Measured properties

Experiments find that Ta (Im-3m, bcc, for N) has a diffusion prefactor D0 of 0.00521 cm²/s. Experiment gives ZrO2 (monoclinic, spheres, 300 Torr oxygen, for O) a diffusion prefactor D0 of 0.00973 cm²/s. Experiment gives Fe0.9062Si0.0938 (for Si) a diffusion prefactor D0 of 1.62 cm²/s. Experiments find that Ni (polycrystal, for Fe, 1213 to 1393 K) has a diffusion prefactor D0 of 0.16 cm²/s. Experiment gives RbBr (for Kr, 460 to 600 K) a diffusion prefactor D0 of 4e+07 cm²/s. Experiment gives C (graphite, for Th, along c, 2073 to 2473 K) a diffusion prefactor D0 of 2.48 cm²/s. Experiment gives Ag (fcc, for Ag) a diffusion prefactor D0 of 0.4 cm²/s. Experiments find that GaAs (for Au) has a diffusion prefactor D0 of 2.9 cm²/s.